composition	refractive index (experimental)
Na2Fe(SO4)2(OH)(H2O)3 (Pnma, at 589 nm, sideronatrite, greatest principal value)	1.586
Bi4Ge3O12 (at 850 nm)	2.07
Al2O3 (R-3c, at 5800 nm, sapphire)	1.586
AlSb (at 20000 nm, 300 K)	2.995
Tl2Cu(SeO4)2(H2O)6 (at 589 nm, middle principal value)	1.6565
Sr0.75Ba0.25Nb2O6	2.299
CeO2 (film, at 550 nm, evaporated, substrate at 350 degrees)	2.45
ZrO2 (film, at 2000 nm, coating material, approximate wavelength (near infrared))	2
Au (at 4762 nm)	4.2
Mn (at 546 nm)	1.83
Nd2(MoO4)3 (at 589 nm, along c)	2.0218
SnO2 (P42/mnm, at 585.1 nm, cassiterite, in the basal plane)	2.006
Al2O3 (corundum, ruby, about 0.05% Cr; approximate)	1.76
LiB3O5 (at 589 nm, middle principal value)	1.601
Pb5(GeO4)(VO4)2 (at 633 nm, along b)	2.281
Na2B5O8(OH)(H2O)2 (Pna21, at 589 nm, nasinite, least principal value)	1.494